Values from experiment

formula	Young's modulus (measured) [GPa]
W (along [110], 298 K)	390
Er (hcp)	73.3
Al2O3 (R-3c, sapphire, 298 K)	385
Fe (bulk reference value, conventional grain size)	217